Values from experiment

Zn (enthalpy of atomisation at 298 K, 298 K) | measured | cohesive energy 125 kJ/mol
V (standard enthalpy of atomisation) | measured | cohesive energy 514.2 kJ/mol
Ge (enthalpy of atomisation at 298 K, 298 K) | measured | cohesive energy 376.6 kJ/mol
Co (standard enthalpy of atomisation, 298 K) | measured | cohesive energy 425 kJ/mol
U (enthalpy of formation of the gas at 298 K, 298 K) | measured | cohesive energy 533 kJ/mol
AgCl | measured | cohesive energy 545 kJ/mol
B (atomisation enthalpy at 298 K, from standard state, 298 K) | measured | cohesive energy 560 kJ/mol
Yb (heat of sublimation at 25 C, 298 K) | measured | cohesive energy 152.1 kJ/mol
Rb (atomisation enthalpy at 298 K, from standard state, 298 K) | measured | cohesive energy 81.6 kJ/mol
Rh (enthalpy of atomization at 25 C, 298 K) | measured | cohesive energy 577 kJ/mol
Sc (sublimation enthalpy) | measured | cohesive energy 381 kJ/mol
In (atomization enthalpy at 0 K, 0 K) | measured | cohesive energy 243 kJ/mol